According to lab measurements, W (fitted to heat capacity near half the Dulong-Petit value, calorimetric) has a Debye temperature of 310 K. In the laboratory, Mn (β, from data between one third of the Debye temperature and the Debye temperature, resistivity) shows a Debye temperature of 330 K. In the laboratory, Ta (Im-3m, bcc, approximate, calorimetric) shows a Debye temperature of 245 K. According to lab measurements, Hg (solid, low-temperature limit) has a Debye temperature of 75 K. According to lab measurements, ZnTe (F-43m, sphalerite) has a Debye temperature of 223 K. According to lab measurements, MoC0.54 (α, orthorhombic, calorimetric) has a Debye temperature of 473 K. According to lab measurements, SrPt2Sb2 (polycrystal, possible derivative of CaBe2Ge2 type, structure unresolved, calorimetric) has a Debye temperature of 183 K. According to lab measurements, NaCl (low-temperature limit, calorimetric) has a Debye temperature of 320 K. According to lab measurements, Au (from heat capacity at moderate temperatures, calorimetric) has a Debye temperature of 186 K. According to lab measurements, SnSe (Pnma, from measured mean sound velocity, elastic, 300 K) has a Debye temperature of 142 K. In the laboratory, Nd (from data near half the Debye temperature, calorimetric) shows a Debye temperature of 150 K. According to lab measurements, Sr (from specific heat at T near half the Debye temperature, calorimetric) has a Debye temperature of 170 K.